{"formula": "GaAs (acceptor, 1S ground state, for Sn)", "source": "lab-measured", "defect level above the valence band [meV]": 171}